Laboratory data

composition & method & magnetic order \\
\hline
CePdAl (2/3 of Ce moments order, 1/3 stay disordered) & experiment & antiferromagnetic \\
Fe3O4 (magnetite, spinel structure, 298 K) & experiment & ferrimagnetic \\